Values from experiment

By experiment, one obtains for Cs4GeP4Se12 (orthorhombic) a density of 4.139 g/cm³. By experiment, one obtains for ZnBr2 (hexagonal, 298 K) a density of 4.5 g/cm³. Measurements on Gd2S3 (γ) yield a density of 6.06 g/cm³. By experiment, one obtains for GeO2 (P42/mnm, rutile, 298 K) a density of 6.2777 g/cm³. By experiment, one obtains for SiC (polycrystal, CVD, 293 K) a density of 3.21 g/cm³. By experiment, one obtains for Nd2(SO4)3 (sample not very pure, 296 K) a density of 3.961 g/cm³. Measurements on Si3N4 (ceramic, hot-pressed) yield a density of 3.18 g/cm³. By experiment, one obtains for UN (cubic, theoretical (full) density) a density of 14.32 g/cm³. Measurements on Ag (cubic, mineral specific gravity) yield a density of 10.5 g/cm³. Measurements on Mg3Si2O5(OH)4 (chrysotile, specific gravity) yield a density of 2.55 g/cm³. By experiment, one obtains for K2Co(SeO4)2(H2O)6 (298 K) a density of 2.514 g/cm³. By experiment, one obtains for CaWO4 (scheelite) a density of 6.062 g/cm³.